MoBe2 by measurement -> density 6.058 g/cm³
Ti (P63/mmc, α (hcp), 1143 K) by measurement -> density 4.35 g/cm³